| formula | thermal conductivity [W/(cm K)], experimental |
|---|---|
| Si (200 K) | 2.64 |
| Ni (99.94% Ni, vacuum-melted, 573 K) | 0.638 |
| SiO2 (amorphous, film, thermally grown oxide, guide value, 298 K) | 0.014 |
| MgSnO3 (bulk density 5.18 g/cm3, water absorption 0.26%, 321.7 K) | 0.0808 |
| NaCl (470 K) | 0.0418 |
| UO2.03 (ceramic, corrected to theoretical density; steam-sintered, cooled in hydrogen, 333 K) | 0.051 |
| Mg2Al4Si5O18 (ceramic, cordierite, 1273 K) | 0.021 |
| Al (film, 200 nm thick film) | 1.32 |
| Ni (900 K) | 0.696 |
| GaAs (cubic) | 0.5 |
| C (Fd-3m, diamond, 298 K) | 25 |
| Mo (at least 99.9% pure, 1600 K) | 0.946 |
| B4NH (amorphous, film, LPCVD film, approximate composition) | 0.012 |
| Na (Im-3m, bcc, 298 K) | 1.314 |
| ZrC (from measured diffusivity and specific heat, 1573 K) | 0.385 |
| C (Fd-3m, diamond, type I, 200 K) | 14.1 |
| As (polycrystal, gray, provisional value, 273.2 K) | 0.539 |
| MgO (2000 K) | 0.09 |
| AlN (hexagonal, 600 K) | 0.96 |
| Ca0.034Ba0.966TiO3 (specimen density 5.8 g/cm3, 416.2 K) | 0.0325 |
| SiC (F-43m, cubic (β), along perpendicular to (111), 2273 K) | 0.125 |
| YAlO3 (orthorhombic perovskite, Nd-doped, in ac plane at 45 degrees to c axis) | 0.11 |
| Sn (high-purity specimen, 100 K) | 0.853 |
| SnTe (cubic, 300 K) | 0.067 |